formula	density (lab-measured) [g/cm³]
Ti3P2	4.646
BN (ceramic)	2.27